| compound | unit cell, measured |
|---|---|
| (NH4)4Mo8O26(H2O)4 (triclinic) | a = 10.05 Å |
| Tb3InS6 (Sm3InS6 type) | a = 16.84 Å, b = 13.84 Å, c = 4.01 Å |
| CaCu5 (P6/mmm, CaCu5 type) | a = 5.1 Å, c = 4.1 Å |
| CuInTe2 (I-42d, chalcopyrite) | a = 6.16 Å |
| Bi2Sr2CaCu2O8 (Bi2212, pseudotetragonal, approximate) | a = 5.4 Å, b = 5.4 Å, c = 30.8 Å |
| Cu2CdGeSe4 (β, orthorhombic) | a = 8.1 Å, b = 6.89 Å, c = 6.63 Å |
| Fe3Th (PuNi3 type) | c = 24.96 Å |
| Pb3Mn(AsO3)2(AsO2OH) (trigonite) | a = 7.26 Å, b = 6.82 Å, c = 11.09 Å |